V (Im-3m, bcc, adiabatic, 300 K) by measurement -> elastic constant C11 231 GPa
Al6Si2O13 (mullite) by measurement -> elastic constant C11 291 GPa
UO2 (fluorite, 298 K) by measurement -> elastic constant C11 390 GPa
NH3SO3 (orthorhombic, 293 K) by measurement -> elastic constant C11 36 GPa
Fe by measurement -> elastic constant C11 243 GPa
KNbO3 (cubic) by measurement -> elastic constant C11 255 GPa
Cd (P63/mmc, hcp (Mg type)) by measurement -> elastic constant C11 114 GPa
NaBi(MoO4)2 (scheelite type) by measurement -> elastic constant C11 107 GPa
ZnO (P63mc, zincite, 298 K) by measurement -> elastic constant C11 210 GPa
KCl (220 K) by measurement -> elastic constant C11 43 GPa
VN (film, cubic, epitaxial single-crystal film on MgO(001), 2.6 um thick) by measurement -> elastic constant C11 537 GPa
Y3Fe5O12 (cubic, 298 K) by measurement -> elastic constant C11 268 GPa
Ne (Fm-3m, fcc, 10 K) by measurement -> elastic constant C11 1.6 GPa
Si3N4 (P63/m, β, gas-pressure sintered polycrystal, single-crystal constants derived from X-ray elastic constants via Kröner model) by measurement -> elastic constant C11 438 GPa
Mg1.8Fe0.2SiO4 (Fd-3m, ringwoodite, hydrous sample, water content not in formula) by measurement -> elastic constant C11 298 GPa
Al by measurement -> elastic constant C11 107 GPa
Na (300 K) by measurement -> elastic constant C11 7.4 GPa
KCl (cubic, 298 K) by measurement -> elastic constant C11 41 GPa
Au (extrapolated to 0 K, 0 K) by measurement -> elastic constant C11 202 GPa
Be (hexagonal, adiabatic, 298 K) by measurement -> elastic constant C11 292 GPa
LiTaO3 (constant electric field, 298 K) by measurement -> elastic constant C11 228 GPa
CaWO4 by measurement -> elastic constant C11 144 GPa
HgTe (290 K) by measurement -> elastic constant C11 54 GPa
MgAl2O4 (Fd-3m, spinel, natural crystal, adiabatic, before heat treatment, 723 K) by measurement -> elastic constant C11 276 GPa